Reported measurements

Q: What resistivity has been measured for Fe (800 K)?
A: 57.1 μΩ cm.